Reported measurements

As measured, AlPO4 (berlinite, constant electric field, 298 K) is found to have an elastic constant C11 of 64 GPa. As measured, CsCl (cubic, 298 K) is found to have an elastic constant C11 of 37 GPa. As measured, Ge (Fd-3m, diamond) is found to have an elastic constant C11 of 131 GPa. As measured, TiC (cubic, 298 K) is found to have an elastic constant C11 of 500 GPa. As measured, TbB6 (200 K) is found to have an elastic constant C11 of 506 GPa. As measured, CdTe (77 K) is found to have an elastic constant C11 of 56 GPa. As measured, Sb (trigonal, 295 K) is found to have an elastic constant C11 of 101 GPa. YbB6 (200 K) was studied experimentally, and its elastic constant C11 equals 335 GPa. As measured, GaSb is found to have an elastic constant C11 of 88 GPa. HIO3 (orthorhombic, 293 K) was studied experimentally, and its elastic constant C11 equals 30 GPa. As measured, SiO2 (α-quartz, constant electric field) is found to have an elastic constant C11 of 87 GPa. As measured, CsI (293 K) is found to have an elastic constant C11 of 24 GPa. Si3N4 (amorphous, film, isotropic PECVD film, 497 nm thick, density 2.5 g/cm3) was studied experimentally, and its elastic constant C11 equals 185 GPa. MgAl2O4 (298 K) was studied experimentally, and its elastic constant C11 equals 279 GPa. SiO2 (quartz) was studied experimentally, and its elastic constant C11 equals 86 GPa. Y (P63/mmc, α, hcp, adiabatic, 300 K) was studied experimentally, and its elastic constant C11 equals 80 GPa.